{"formula": "Al4Si4O10(OH)8 (P-1, at 589 nm, kaolinite 1Tc)", "source": "experimental", "birefringence": 0.007}
{"formula": "Na2Ca4Al10Si26O72(H2O)34 (C2/m, stilbite)", "source": "experimental", "birefringence": 0.01}